As measured, Er1.83Fe6Ge4 (P63/mcm) is found to have a unit cell of a = 5.085 Å, c = 7.851 Å. NaUF4 (P-62m, hexagonal) was studied experimentally, and its unit cell equals a = 6.167 Å, c = 3.77 Å. (NPCl2)8 (monoclinic) was studied experimentally, and its unit cell equals a = 24.7 Å, b = 6.2 Å, c = 20.4 Å. As measured, MgSiO3 (enstatite) is found to have a unit cell of a = 18.235 Å, b = 8.818 Å, c = 5.179 Å. As measured, (O2)2Ti7F30 (P-3, 153 K) is found to have a unit cell of a = 10.192 Å, c = 6.5 Å. K2Sr(SO4)2 (kalistrontite) was studied experimentally, and its unit cell equals a = 5.45 Å, c = 20.7 Å. AlC4B40 (R-3m, approximate composition) was studied experimentally, and its unit cell equals a = 5.642 Å, c = 12.367 Å. As measured, MgAl2O4 (spinel) is found to have a unit cell of a = 8.1 Å. As measured, FeTe (P4/nmm, C38) is found to have a unit cell of a = 3.829 Å, c = 6.288 Å. Li3Bi (cubic) was studied experimentally, and its unit cell equals a = 6.708 Å. Pd (fcc, 293 K) was studied experimentally, and its unit cell equals a = 3.883 Å. As measured, BeK(PO3)3 is found to have a unit cell of a = 7.844 Å, b = 8.61 Å, c = 11.399 Å. As measured, AgGaTe2 (I-42d, chalcopyrite, 298 K) is found to have a unit cell of a = 6.29 Å, c = 11.95 Å. As measured, YbSe2 (P4/nmm, Cu2Sb type) is found to have a unit cell of a = 3.97 Å, c = 8.151 Å. Ca4Be2Al2Si9O26(OH)2 (bavenite) was studied experimentally, and its unit cell equals a = 19.39 Å, b = 23.19 Å, c = 5.005 Å. As measured, Mg0.1Mn0.9Fe2O4 is found to have a unit cell of a = 8.49 Å.